Measured properties

formula	electron mobility (experimental) [cm²/(V s)]
ZnO (film, 3e+19 carriers per cm³, In-doped 2 wt%, as-deposited)	2
C (film, diamond, n-type, P concentration 7e16 cm-3, {111} homoepitaxial, Hall, 298 K)	660
PbS (cubic, 298 K)	600
ZnO (film, heavily Ga,In-codoped (3 wt% Ga2O3, 0.25 wt% In2O3 source), 301.2 nm thick, on glass, Hall, 298 K)	27.2
Si (Fd-3m, cubic diamond, drift, 298 K)	1500
SiC (α, 6H, 298 K)	400
CdS (film, cubic, n-type polycrystalline film, chemical bath deposited at 75 C, Hall)	6.517
SiC (6H, donor density 1e16 cm-3, along c, 300 K)	60